[measured] Rb3(AlS2)3(GeS2)7 (monoclinic): monoclinic angle β = 91 °
[measured] ScOF (monoclinic): monoclinic angle β = 100 °
[measured] MgAlPO5 (β, monoclinic, 823 K): monoclinic angle β = 91 °
[measured] PbSeO3 (molybdomenite, monoclinic): monoclinic angle β = 107 °
[measured] K2Ni(SO4)2(H2O)6 (Tutton's salt): monoclinic angle β = 105 °
[measured] Gd2SiO5 (monoclinic): monoclinic angle β = 107 °
[measured] Hg3Se2ZrBr6 (monoclinic): monoclinic angle β = 92 °
[measured] PbGeS3 (monoclinic): monoclinic angle β = 106 °
[measured] LiAlSi2O6 (spodumene): monoclinic angle β = 110 °
[measured] Ca0.993Zr1.304Ti1.700O7 (zirconolite): monoclinic angle β = 100 °
[measured] In2Te5 (monoclinic): monoclinic angle β = 92 °
[measured] K2Tc2Cl6: monoclinic angle β = 94 °
[measured] FeTb(BO2)6 (monoclinic): monoclinic angle β = 114 °
[measured] Sb5O7I (2MA (beta)): monoclinic angle β = 120 °
[measured] FeOOH (akaganeite (β)): monoclinic angle β = 90 °
[measured] (La0.20Sm0.20Dy0.21Er0.20Nd0.19)2O3 (powder, B-type (monoclinic, Sm2O3 type), splat quenched from melt, 298 K): monoclinic angle β = 101 °
[measured] Li3FeF6 (β (β-Li3VF6 type)): monoclinic angle β = 95 °
[measured] (K0.9Na0.06Rb0.05)2(Al1.3Li1.7)2(Al0.64Si3.4)2O20((OH)0.25F0.75)4 (lepidolite 1M): monoclinic angle β = 99 °
[measured] NdSBr (NdSBr type, monoclinic): monoclinic angle β = 99 °
[measured] CuTe2I (monoclinic): monoclinic angle β = 135 °
[measured] CaSO4(H2O)2 (gypsum, I2/a setting): monoclinic angle β = 119 °
[measured] Na5Zr2F13 (monoclinic): monoclinic angle β = 98 °
[measured] K4Be3O5: monoclinic angle β = 118 °
[measured] K2(UO2)2(VO4)2(H2O)3 (carnotite): monoclinic angle β = 104 °